formula & method & density [g/cm³] \\
\hline
CoAs3 (Im-3, skutterudite, natural mineral) & experiment & 6.8 \\
NaBr (cubic, 290.65 K) & experiment & 3.205 \\
Fe0.91O (wustite) & experiment & 5.613 \\
CaF2 (fluorspar, approximate, natural mineral) & experiment & 3.1 \\